Values from experiment

| composition | cohesive energy [eV per atom], measured |
|---|---|
| Pd (fcc, sublimation energy) | 3.91 |
| Mo (sublimation energy) | 6.83 |
| Zr (heat of sublimation) | 6.34 |
| Si (Fd-3m, diamond, sublimation energy) | 4.9 |